Experiments find that Ca2Al2.88Fe0.01Mn0.11Si2.99O12(OH) (zoisite, natural, 298 K) has a unit cell of a = 16.194 Å, b = 5.559 Å, c = 10.041 Å.
Experiments find that Ni2SiO4 (Fd-3m, powder, spinel) has a unit cell of a = 8.042 Å.
Experiment gives CsHSO4 a unit cell of a = 8.214 Å, b = 5.809 Å, c = 10.984 Å.
Experiments find that Y3C0.9 has a unit cell of a = 5.068 Å.